Experimental results

In the laboratory, Cr (at 9000 nm, polished surface) shows a reflectance of 92 %.